composition, source, unit cell
"BaTiO3 (tetragonal, 273 K)", measured, "a = 3.99 Å, c = 4.04 Å"
Mg2B2O5 (suanite), measured, "a = 12.31 Å, b = 3.12 Å, c = 9.21 Å"